{"formula": "PuSn3", "source": "experimental", "unit cell": "a = 4.63 Å"}